formula, source, density [g/cm³]
"ZnO (P63mc, zincite, from cell volume)", measured, 5.7
KTh(NO3)5(H2O)6, measured, 2.8
Be (I-70A commercial grade), measured, 1.9
"B4C (ceramic, hot pressed, 21.7 wt% C)", measured, 2.5
"Cu2Pb5(SO4)3CO3(OH)6 (caledonite, specific gravity)", measured, 5.8
CaTi2O4(OH)2 (kassite), measured, 3.3
"SiO2 (amorphous, IR grade)", measured, 2.2
COF2 (83 K), measured, 1.4
UN2, measured, 12
Ti3P2, measured, 4.6
"SiO2 (cubic or tetragonal, 298 K)", measured, 2.3
Bi (293 K), measured, 9.8
"Cs2S2O6 (P6322, hexagonal K1_2)", measured, 3.5
"SmSBr (P21/c, monoclinic)", measured, 5.3
"TeF4 (P212121, orthorhombic, from lattice constants)", measured, 4.2
K2Mg(SO4)2(H2O)6, measured, 2
Fe2O3 (native mineral), measured, 5.3
"Pb4FeSb6S14 (P21/c, jamesonite, specific gravity of mineral)", measured, 5.6
TiOBr2 (293 K), measured, 3.4